Q: What elastic constant C12 has been measured for Cu0.969Al0.031 (α, adiabatic, 298 K)?
A: 122 GPa.

Task: give the experimental result for ZrC (Fm-3m, rock salt).
Answer: elastic constant C12 98.7 GPa

Task: give the experimental result for Mg2Si (300 K).
Answer: elastic constant C12 22 GPa

Q: What elastic constant C12 has been measured for MgSiO3 (enstatite (orthorhombic))?
A: 72.4 GPa.

Q: What elastic constant C12 has been measured for GaAs (F-43m, zinc blende)?
A: 54.8 GPa.

Task: give the experimental result for Bi12GeO20 (cubic).
Answer: elastic constant C12 30.5 GPa

Q: What elastic constant C12 has been measured for Bi12GeO20 (cubic, 298 K)?
A: 32.4 GPa.

Q: What elastic constant C12 has been measured for Si (Fd-3m, diamond, 300 K)?
A: 63.9 GPa.

Task: give the experimental result for Ni2SiO4 (spinel, 298 K).
Answer: elastic constant C12 155 GPa

Task: give the experimental result for Si.
Answer: elastic constant C12 64.5 GPa

Task: give the experimental result for Mg.
Answer: elastic constant C12 27.6 GPa

Q: What elastic constant C12 has been measured for NaCl (Fm-3m, NaCl type, adiabatic, 300 K)?
A: 12.88 GPa.

Task: give the experimental result for ZnS (P63mc, wurtzite, 298 K).
Answer: elastic constant C12 58 GPa

Task: give the experimental result for SiC (α (hexagonal), 298 K).
Answer: elastic constant C12 95 GPa

Q: What elastic constant C12 has been measured for Cu0.96Ga0.04?
A: 121 GPa.

Task: give the experimental result for BeO (P63mc, wurtzite, 298 K).
Answer: elastic constant C12 126.5 GPa

Q: What elastic constant C12 has been measured for Hg (rhombohedral, adiabatic, 83 K)?
A: 28.9 GPa.

Q: What elastic constant C12 has been measured for W (cubic, 298 K)?
A: 203 GPa.

Q: What elastic constant C12 has been measured for La3Ga5SiO14 (langasite, 298 K)?
A: 104.1 GPa.

Q: What elastic constant C12 has been measured for AgI (β, constant electric field, 298 K)?
A: 21.3 GPa.

Q: What elastic constant C12 has been measured for C (cubic, 298 K)?
A: 125.2 GPa.

Task: give the experimental result for BaF2 (300 K).
Answer: elastic constant C12 42 GPa

Task: give the experimental result for Pd (Fm-3m, fcc).
Answer: elastic constant C12 176.1 GPa

Q: What elastic constant C12 has been measured for In (extrapolated to 0 K, normal state, 0 K)?
A: 38.7 GPa.

Task: give the experimental result for GaP (F-43m, zincblende, 300 K).
Answer: elastic constant C12 62 GPa

Task: give the experimental result for Ca5(PO4)3F (P63/m, fluorapatite).
Answer: elastic constant C12 44.5 GPa

Task: give the experimental result for LiI (cubic, 298 K).
Answer: elastic constant C12 14 GPa

Q: What elastic constant C12 has been measured for Th (200 K)?
A: 48.45 GPa.

Q: What elastic constant C12 has been measured for ZnS (F-43m, zincblende, 298 K)?
A: 63 GPa.

Task: give the experimental result for MgO (periclase, 298 K).
Answer: elastic constant C12 93 GPa

Task: give the experimental result for Ni (zero magnetic field, 298 K).
Answer: elastic constant C12 153 GPa

Task: give the experimental result for Zr (hexagonal, adiabatic, 298 K).
Answer: elastic constant C12 72.8 GPa